Values from experiment

formula	unit cell (experimental)
Dy2Ni3B6 (298 K)	a = 7.73 Å, b = 8.63 Å, c = 3.48 Å